Reported measurements

composition, source, Curie temperature [K]
"Ni47.75Mn37.05In15.20 (austenite, austenite phase, at 200 Oe)", measured, 297
Sc3In, measured, 5.5
Ba0.8Sr0.2FeO3 (perovskite), measured, 55
"Ga0.95Mn0.05As (film, 2.5e+20 carriers per cm³, approximate, 50 nm film annealed at 200 C)", measured, 100